As measured, Bi2Sr2Ca2Cu3O10 (ceramic, Bi-2223, onset; zero resistance only near 63 K, some Bi-2212 present) is found to have a superconducting temperature of 110 K.
As measured, PtBiTe (Pa-3, C2) is found to have a superconducting temperature of 1.15 K.
Cu0.64Bi2Se3 (Cu-intercalated Bi2Se3) was studied experimentally, and its superconducting temperature equals 2.2 K.
Tc0.988Co0.012 (hcp) was studied experimentally, and its superconducting temperature equals 7.35 K.
Mo (film, ion-beam sputtered with Ar) was studied experimentally, and its superconducting temperature equals 6.4 K.
La (β) was studied experimentally, and its superconducting temperature equals 5.98 K.
Bi2Sr2Ca2Cu3O10 (Bi-2223, maximum reported for the family, reached at n = 3) was studied experimentally, and its superconducting temperature equals 122 K.
As measured, Tl2Ba2CuO6 (Tl-2201, annealed in Ar at 300 C) is found to have a superconducting temperature of 10 K.
Ga2Ge2U (Pm-3m, AuCu3 type) was studied experimentally, and its superconducting temperature equals 0.87 K.
As measured, V3Si is found to have a superconducting temperature of 16.8 K.
Tl2Ba2Ca3Cu4O12 (approximate value) was studied experimentally, and its superconducting temperature equals 115 K.
CIrMo3 (face-centred cubic (cF*)) was studied experimentally, and its superconducting temperature equals 3.2 K.
As measured, TaC is found to have a superconducting temperature of 9.4 K.
YBa1.5Sr0.5Cu3O7 was studied experimentally, and its superconducting temperature equals 87 K.
Ce0.95La0.05CoIn5 (onset, nominal La concentration, zero field) was studied experimentally, and its superconducting temperature equals 1.8 K.
Bi2Sr2CaCu2O8 (film, Bi-2212, onset, partial-melt thick film on Ag-alloy tape, slightly over-oxygenated) was studied experimentally, and its superconducting temperature equals 85.7 K.